Laboratory data

compound	density (lab-measured) [g/cm³]
ThTe (Pm-3m, CsCl type)	10.65